Measured properties

- LaB6 (1s, relative to Fermi level, for B): core-level binding energy (experimental) 188 eV
- Sb2O5 (3d5/2, for Sb): core-level binding energy (experimental) 530.6 eV
- La (3d3/2, for La): core-level binding energy (experimental) 853 eV
- GeO2 (3d, for Ge): core-level binding energy (experimental) 32.5 eV
- LiF (1s, for F): core-level binding energy (experimental) 685.6 eV
- ZnO (P63mc, film, wurtzite, 2p3/2, zinc-deficient film, for Zn): core-level binding energy (experimental) 1021.4 eV
- CuO (O 1s, relative to Fermi level, for O): core-level binding energy (experimental) 529.6 eV
- Mn (2p3/2, relative to Fermi level, for Mn): core-level binding energy (experimental) 638.7 eV
- BN (1s, C 1s at 284.6 eV, for B): core-level binding energy (experimental) 190.38 eV
- MgO (1s, for Mg): core-level binding energy (experimental) 1303.9 eV
- PrPtAl (Pt 4f7/2, for Pt): core-level binding energy (experimental) 70.7 eV
- YbVO4 (4f, ionization energy from vacuum level, higher-energy peak, for Yb): core-level binding energy (experimental) 18.2 eV
- Ru (M4 edge (3d3/2), for Ru): core-level binding energy (experimental) 284.2 eV
- YFe2H (2p3/2, relative to Fermi level, for Fe): core-level binding energy (experimental) 707.2 eV
- Gd2(SO4)3(H2O)8 (3d5/2, relative to vacuum level, for Gd): core-level binding energy (experimental) 1194.8 eV
- Fe (2p3/2, zero-valent iron, for Fe): core-level binding energy (experimental) 706.8 eV